Measurements on U3O8 (276 to 314 K) yield a heat capacity of 59.8 cal/(mol K).
By experiment, one obtains for Sn (white tin (tetragonal), 293 K) a heat capacity of 6.46 cal/(mol K).
By experiment, one obtains for PbO2 (298 K) a heat capacity of 14.62 cal/(mol K).
Measurements on Al (constant pressure, 293 K) yield a heat capacity of 5.8 cal/(mol K).
By experiment, one obtains for B2O3 (crystalline, 298 K) a heat capacity of 15.04 cal/(mol K).
By experiment, one obtains for MgSO4(H2O)7 (mean over range, orthorhombic, 291 to 319 K) a heat capacity of 89 cal/(mol K).
By experiment, one obtains for Sr(NO3)2 (298 K) a heat capacity of 35.82 cal/(mol K).
By experiment, one obtains for Ag2S (rhombic α, 298 K) a heat capacity of 18 cal/(mol K).
By experiment, one obtains for ZrI4 (298 K) a heat capacity of 29.54 cal/(mol K).
By experiment, one obtains for Ni3Sn (298 K) a heat capacity of 23.821 cal/(mol K).
Measurements on PbO (300 K) yield a heat capacity of 11.3 cal/(mol K).
Measurements on NbN (298 K) yield a heat capacity of 10.3 cal/(mol K).
Measurements on Al2SiO5 (sillimanite, 300 K) yield a heat capacity of 29.31 cal/(mol K).
Measurements on Th3N4 (from fitted specific heat equation, 298 K) yield a heat capacity of 37.3 cal/(mol K).
By experiment, one obtains for MgO (298.15 K) a heat capacity of 8.96 cal/(mol K).
Measurements on Sb2S3 (black, 298 K) yield a heat capacity of 28.6 cal/(mol K).